Reported measurements

| composition | Curie-Weiss temperature [K], experimental |
|---|---|
| EuCd11 (I41/amd, BaCd11 type) | 18 |
| Co3O4 (Fd-3m, spinel, fit with temperature-independent susceptibility term) | -53 |
| Ni3(Cr(CN)6)2(H2O)15 (polycrystal) | 72 |
| USb | 140 |
| Ce0.9Ir4Sb10.2Sn1.8 (Im-3, filled skutterudite) | -2.2 |
| Pr (α, fit 120-300 K) | 0 |
| (La0.4Pr0.6)1.2Sr1.8Mn2O7 (Curie-Weiss fit to high-temperature susceptibility, phase-separated state) | 255 |
| Sm0.6Sr0.4MnO3 (fit above about 2Tc) | 194 |
| Co0.75Zn0.25Al2O4 (Fd-3m, spinel) | -14 |
| Ho (P63/mmc, hcp, Curie-Weiss fit above 140 K, along c) | 73 |
| Gd2IC | 206 |
| PrBi (Fm-3m, NaCl type) | 0 |